Experiment gives AlSb (for Cu, 423 to 773 K) a diffusion prefactor D0 of 0.0035 cm²/s.
Experiment gives Ti (for H) a diffusion prefactor D0 of 0.018 cm²/s.
Experiment gives W (α, chemical diffusion, 3 at.% Ir; non-linear Arrhenius plot, from highest temperatures, for Ir, 1573 to 2383 K) a diffusion prefactor D0 of 39000 cm²/s.
Experiments find that Co0.8976Mn0.1024 (polycrystal, for Mn, 1176 to 1421 K) has a diffusion prefactor D0 of 1.36 cm²/s.
Experiments find that Si (doubly negative defect contribution to intrinsic diffusivity, for P) has a diffusion prefactor D0 of 44.2 cm²/s.
Experiments find that Zr (α, for Cr, in the basal plane, 1023 to 1121 K) has a diffusion prefactor D0 of 0.2 cm²/s.